Laboratory data

Cu6As (P63/mmc, algodonite, X-ray density) | measured | density 8.75 g/cm³
Mo3B2 (tetragonal, theoretical density) | measured | density 9.07 g/cm³
InI (orthorhombic, 298 K) | measured | density 5.31 g/cm³
CuSiF6(H2O)6 (R-3, trigonal) | measured | density 2.207 g/cm³